- (NH4)2HPO4 (P21/c, phosphammite, measured specific gravity): density (experimental) 1.62 g/cm³
- Ca2Al2SiO7 (gehlenite): density (experimental) 3 g/cm³
- Au0.9705Ni0.0295 (296.5 K): density (experimental) 19.06 g/cm³
- ZrF4 (289 K): density (experimental) 4.6 g/cm³
- KOCN (293 K): density (experimental) 2.056 g/cm³
- Bi3Te2S (P-3m1, sulphotsumoite, calculated from cell): density (experimental) 8.13 g/cm³
- S (R-3, rhombohedral, X-ray density, 298 K): density (experimental) 2.2092 g/cm³
- TlSCN (orthorhombic, 303 K): density (experimental) 4.954 g/cm³
- Na2SO4 (orthorhombic): density (experimental) 2.663 g/cm³
- NaBiSe2 (Fm-3m, powder, NaCl type, disordered cations): density (experimental) 6.4 g/cm³
- Al (polycrystal, annealed, EC grade (1350) commercial-purity aluminium): density (experimental) 2.7 g/cm³
- Gd (P63/mmc, hcp, 293 K): density (experimental) 7.87 g/cm³
- NaAl6Sb7Te8Cl24 (triclinic, low-temperature, calculated from X-ray cell, 123 K): density (experimental) 3.5 g/cm³
- PbS (galena, from specific gravity): density (experimental) 7.6 g/cm³
- Fe2TiO5 (Cmcm, pseudobrookite, calculated from unit cell): density (experimental) 4.39 g/cm³
- NH4Cl (Fm-3m, β, NaCl type, 523 K): density (experimental) 1.266 g/cm³
- HfF4 (monoclinic, 298 K): density (experimental) 7.1 g/cm³
- Sc (hcp, 298 K): density (experimental) 3.016 g/cm³
- ZnS (F-43m, sphalerite): density (experimental) 4.083 g/cm³
- PbF2: density (experimental) 7.77 g/cm³
- Si (1673 K): density (experimental) 2.286 g/cm³
- Pb5(VO4)3Cl (apatite, calculated from unit cell): density (experimental) 6.93 g/cm³
- Mg3As2 (Mn2O3 type): density (experimental) 3.138 g/cm³
- Pb4SO4(CO3)2(OH)2 (leadhillite, from specific gravity): density (experimental) 6.54 g/cm³